Experiment gives (NSF)4 (P-421c, for S-F) a bond length of 1.602 Å.
Experiments find that SiO (amorphous, commercial powder, a-Si and a-SiO2-like regions, for Si-O) has a bond length of 1.62 Å.
Experiments find that VS4 (short metal-metal pair distance in paired chain, for V-V) has a bond length of 2.83 Å.
Experiment gives La (for La-La, 298 K) a bond length of 3.73 Å.